Values from experiment

Q: What core-level binding energy has been measured for SrF2 (3p3/2, for Sr)?
A: 270 eV.

Task: give the experimental result for Cs (3d3/2, for Cs).
Answer: core-level binding energy 740 eV

Task: give the experimental result for TiN (Ti 2p line, for Ti).
Answer: core-level binding energy 455.8 eV

Task: give the experimental result for FeP3 (2p3/2, for P).
Answer: core-level binding energy 129.7 eV

Task: give the experimental result for In (3d3/2, for In).
Answer: core-level binding energy 452 eV

Task: give the experimental result for Au (4f7/2, bulk metal, for Au).
Answer: core-level binding energy 84 eV

Q: What core-level binding energy has been measured for Te (film, Te 3d, lower-energy peak of doublet, unannealed Te/Sb2Te3 film, for Te)?
A: 573.1 eV.

Q: What core-level binding energy has been measured for Ta (5p3/2, for Ta)?
A: 32.7 eV.

Task: give the experimental result for Fe (3s1/2, for Fe).
Answer: core-level binding energy 95 eV

Task: give the experimental result for GaAs ((110) face, 3d, relative to valence band maximum, not corrected for surface shift, for As).
Answer: core-level binding energy 40.7 eV

Task: give the experimental result for TiN (film, 2p3/2, for Ti).
Answer: core-level binding energy 455.2 eV

Q: What core-level binding energy has been measured for ZnS (2p3/2, for Zn)?
A: 1021.2 eV.